Values from experiment

compound, source, hole mobility [cm²/(V s)]
"ZnO (film, 9.7e+13 carriers per cm³, p-type, N-doped (0.2% NH3 flow), annealed in O2 at 700 C, Hall)", measured, 34.91
"CdTe (F-43m, cubic, p-type, 10 ohm cm, grown from Te solution at 750 C, Hall, 293 K)", measured, 55
"PbS (highest value obtained, drift, 300 K)", measured, 1000
"CdTe (highest reported, 300 K)", measured, 100
"Te (heavy holes, 300 K)", measured, 700
"C (Fd-3m, diamond, doping 1e16 cm-3)", measured, 2000
"SnS (5e+18 carriers per cm³, p-type, approximate, along c, 300 K)", measured, 15
"CoSb3 (approximate value, 298 K)", measured, 3000
"GaAs (approximate, 300 K)", measured, 400
"Si (low-field, 300 K)", measured, 480
"Cu2CdSnS4 (film, p-type, annealed in N2, S- and Sn-deficient, Hall)", measured, 1.2
"Ge (typical value, depends on purity, 298 K)", measured, 1800